Laboratory data

composition & method & unit cell \\
\hline
AuLiSb (F-43m, ordered ternary Zintl phase, fcc) & experiment & a = 6.33 Å \\
K (bcc, 293 K) & experiment & a = 5.33 Å \\
Zr0.5Hf0.5MgMo3O12 (powder, orthorhombic, 298 K) & experiment & a = 9.58 Å, b = 9.49 Å, c = 13.19 Å \\
Na2PbO3 (Fm-3m, disordered NaCl type) & experiment & a = 4.69 Å \\